[experimental] C (Fd-3m, film, 2.3e+14 carriers per cm³, diamond, B-doped p-type, homoepitaxial CVD on <100> diamond, record value, 298 K): hole mobility = 1800 cm²/(V s)
[experimental] Bi2Te3 (8e+18 carriers per cm³, p-type, doped by off-stoichiometry, in the basal plane, Hall, 77 K): hole mobility = 5100 cm²/(V s)
[experimental] Bi0.96Pb0.04CuSe0.975Te0.025O (polycrystal, 2.1e+20 carriers per cm³, Hall, 300 K): hole mobility = 7.8 cm²/(V s)
[experimental] Te (hexagonal, 300 K): hole mobility = 600 cm²/(V s)
[experimental] AlSb (p-type, hole density about 1e16 cm-3 at 300 K, Hall, 300 K): hole mobility = 400 cm²/(V s)
[experimental] Si (approximate value, 298 K): hole mobility = 400 cm²/(V s)
[experimental] Si0.5Ge0.5 (approximate minimum versus composition, near x = 0.5, 298 K): hole mobility = 130 cm²/(V s)
[experimental] Si (Fd-3m, diamond, p-type, 1e16 cm-3 impurities, approximate, 300 K): hole mobility = 450 cm²/(V s)
[experimental] GaSb (film, undoped p-type, MOVPE layer on GaAs, Hall, 295 K): hole mobility = 1000 cm²/(V s)
[experimental] Si (purest material available, drift, 300 K): hole mobility = 480 cm²/(V s)
[experimental] Si (heavy-mass holes, 300 K): hole mobility = 480 cm²/(V s)
[experimental] GaAs (F-43m, sphalerite): hole mobility = 500 cm²/(V s)